formula & method & bulk modulus [GPa] \\
\hline
Fe2TiO4 (Fd-3m, spinel) & experiment & 121 \\
Ru (measurement temperature between 1 and 300 K) & experiment & 321 \\
Fe0.941O (wüstite, 298 K) & experiment & 154 \\
TlBr (cubic, from single-crystal elastic constants, 293 K) & experiment & 22 \\
RbH (6-coordinate) & experiment & 10 \\
CsBr (polycrystal, cubic, 293 K) & experiment & 16 \\
Pd77.5Cu6Si16.5 (amorphous, derived from measured elastic constants, 298 K) & experiment & 165 \\
Au & experiment & 172 \\